Reported measurements

[lab-measured] Lu4NiB13 (P4/mnc, 298 K): unit cell = a = 7.151 Å, c = 7.356 Å
[lab-measured] Co2Al5 (P63/mmc, Co2Al5 type): unit cell = a = 7.671 Å, c = 7.608 Å
[lab-measured] Ca3Co4O9 (powder, b2 of two misfit sublattices): unit cell = b = 2.81 Å
[lab-measured] Na2SnSe3 (orthorhombic): unit cell = b = 23.68 Å
[lab-measured] Al2(OH)2Si4O10 (pyrophyllite 1Tc): unit cell = a = 5.16 Å, b = 8.96 Å, c = 9.35 Å
[lab-measured] Ti3AlC2 (P63/mmc, powder, 312 MAX): unit cell = c = 18.42 Å
[lab-measured] Cu2PbGeS4 (trigonal): unit cell = a = 6.125 Å, c = 15.333 Å
[lab-measured] CdNH4P3O9 (benitoite type): unit cell = a = 6.87 Å, c = 10.233 Å